Co3O4 (cubic crystals) | experimental | density 6.1 g/cm³
Po (rhombohedral, 293 K) | experimental | density 9.4 g/cm³
ThGe2 (orthorhombic) | experimental | density 8.6 g/cm³
K2CrO4 (Pnma, tarapacaite) | experimental | density 2.7 g/cm³
Ba2Fe30O46 (R-3m, X-type) | experimental | density 5.3 g/cm³
Po | experimental | density 9.2 g/cm³
ScS (Fm-3m, NaCl type, 298 K) | experimental | density 3.7 g/cm³
Mn3Al2Si3O12 (spessartine garnet) | experimental | density 4.2 g/cm³